## KCl
Measured results
Abbe number: 43.9

## AgCl (Fm-3m, rocksalt)
Measured results
Abbe number: 20.8

## ZnS (infrared Abbe number for 8-12 um)
Measured results
Abbe number: 23

## KCl (sylvite)
Measured results
Abbe number: 44

## ZnSe (8-12 um band, not visible)
Measured results
Abbe number: 58.6

## ZnS (infrared, for 3-5 um band, not visible)
Measured results
Abbe number: 109.3

## KCl (291 K)
Measured results
Abbe number: 44

## CaF2
Measured results
Abbe number: 95

## SiO2 (quartz, in the basal plane)
Measured results
Abbe number: 69.9

## SrF2
Measured results
Abbe number: 93.4

## MgO (periclase, 293 K)
Measured results
Abbe number: 53.6

## SiO2 (amorphous, flame-fused quartz (type II))
Measured results
Abbe number: 67.8

## SiO2 (amorphous, fused rock crystal)
Measured results
Abbe number: 67.6

## SiO2 (amorphous, Type I, electrically fused quartz)
Measured results
Abbe number: 67.56

## SiO2 (quartz, in the basal plane, 293 K)
Measured results
Abbe number: 69.87

## TiO2 (P42/mnm, rutile, in the basal plane)
Measured results
Abbe number: 9.5

## MgO (infrared Abbe number, 3-5 um band)
Measured results
Abbe number: 12

## NaCl (halite, 293 K)
Measured results
Abbe number: 42.82

## NaPO3 (amorphous, glass, e-line Abbe number)
Measured results
Abbe number: 65

## Ge (infrared, from indices at 3, 4 and 5 um)
Measured results
Abbe number: 101

## KI
Measured results
Abbe number: 23.3

## ZnS (infrared, from indices at 3, 4 and 5 um)
Measured results
Abbe number: 113

## CaF2 (for 3-5 um infrared band, not visible)
Measured results
Abbe number: 22